Reported measurements

formula & method & band gap [eV] \\
\hline
Ga0.51In0.49P & experiment & 1.81 \\
Nb2O5 & experiment & 3.41 \\
CdIn2Se4 (α, indirect, absorption, 300 K) & experiment & 1.51 \\
WO3 & experiment & 2.75 \\
GaN (film, direct, extrapolated from squared intensity onset, EELS) & experiment & 3.26 \\
GaAs (298 K) & experiment & 1.42 \\
HgI2 (tetragonal) & experiment & 2.15 \\
SiC (cubic) & experiment & 2.42 \\